## Zn(OH)2 (Zn 2p, component in corrosion layer on steel, for Zn)
Lab-measured results
core-level binding energy: 1022.9 eV

## Cu (2p3/2, calibration reference, metal foil, for Cu)
Lab-measured results
core-level binding energy: 932.7 eV